Laboratory data

compound, source, melting point [°C]
"CaAl2Si2O8 (calcium feldspar, triclinic)", measured, 1550
Li2SO4 (anhydrous salt), measured, 877
"Ag (Fm-3m, fcc, in vacuum or in graphite crucible)", measured, 960
"RbAg4I5 (incongruent, approximate)", measured, 230
H3Sb, measured, -88
CdI2 (α (C6)), measured, 387
Co2P (rhombic), measured, 1390
"Cr2O3 (R-3c, trigonal)", measured, 2280
TlCdBr3, measured, 398
FeO (NaCl type), measured, 1420
Ag2FeGeSe4 (orthorhombic), measured, 742
"Bi12GeO20 (I23, γ, bcc sillenite, approximate)", measured, 935
GaP, measured, 1480
Ti, measured, 1680
"LuI3 (R-3, Ce-doped, 2 mol%)", measured, 1050
NH4NbCl6, measured, 304
Cu2SnTe3 (incongruent), measured, 412
KNO3, measured, 334
"TiCu2 (incongruent, peritectic)", measured, 878
Nd2O3, measured, 2270
Si, measured, 1400
"Be (polycrystal, commercial wire)", measured, 1280
Na2S(H2O)9, measured, 47
LiLuF4 (I41/a), measured, 830